Measured properties

compound & method & cohesive energy [kJ/mol] \\
\hline
Be (enthalpy of sublimation) & experiment & 320 \\
Sr (standard enthalpy of atomisation) & experiment & 163.6 \\
K (bcc) & experiment & 90.8 \\
Nb (standard atomization enthalpy) & experiment & 724 \\
Se (grey, standard sublimation enthalpy to atoms) & experiment & 227 \\
Re (standard atomisation enthalpy) & experiment & 791 \\
Ge (standard enthalpy of atomization) & experiment & 376 \\
Lu (enthalpy of formation of monatomic gas) & experiment & 414 \\
PdS & experiment & 724 \\
Mn (0 K) & experiment & 279.4 \\
Co (enthalpy of atomization at 298 K, 298 K) & experiment & 427 \\
Ag (sublimation enthalpy at 298 K, 298 K) & experiment & 286 \\
Ge (enthalpy of atomization from standard state, 298 K) & experiment & 377 \\
Sn (atomisation enthalpy) & experiment & 302 \\
GeTe & experiment & 589 \\
C (heat of atomization) & experiment & 716 \\
Rb (standard enthalpy of atomisation, 298 K) & experiment & 85.8 \\
Hf (atomisation enthalpy at 298 K, 298 K) & experiment & 619 \\
Pd (enthalpy of atomisation, 298 K) & experiment & 381 \\
Tc (standard enthalpy of atomisation) & experiment & 678 \\
Pd (standard atomization enthalpy) & experiment & 390 \\
Ni (sublimation enthalpy at 298 K, 298 K) & experiment & 430.1 \\
Sr (enthalpy of atomisation) & experiment & 164.4 \\
Fe & experiment & 395 \\
Se (enthalpy of atomization from standard state, 298 K) & experiment & 227 \\
Se (atomization enthalpy of standard state, 298 K) & experiment & 227.2 \\
Cu (sublimation enthalpy at 298 K, 298 K) & experiment & 339 \\
K (atomization enthalpy) & experiment & 90 \\
Cs (standard enthalpy of atomization at 25 C, most stable form, 298 K) & experiment & 78.2 \\
Cs (enthalpy of atomization at 298 K, from standard state, 298 K) & experiment & 78.2 \\
Rb (sublimation enthalpy at 298.15 K, 298 K) & experiment & 80 \\
In (atomization enthalpy at 298 K, not 0 K, 298 K) & experiment & 243 \\